Measured properties

| formula | Debye temperature [K], experimental |
|---|---|
| CdTe (F-43m, sphalerite, 0 K) | 164 |
| ZnS (low-temperature limit, from T^3 law, calorimetric) | 315 |
| HgPt (tetragonal) | 206 |
| Zn (hcp, 298 K) | 237 |
| Fe (calorimetric) | 355 |
| Ba8Ga16Si30 (powder, type-I clathrate, diffraction) | 416 |
| Zn4Sb3 (β, 298 K) | 237 |
| As (amorphous, calorimetric) | 159 |
| C (Fd-3m, diamond, Debye fit to heat capacity where Cv is about half the Dulong-Petit value, calorimetric) | 1860 |
| Th (at T about half the Debye temperature, calorimetric) | 140 |
| Be (at T about half the Debye temperature, calorimetric) | 940 |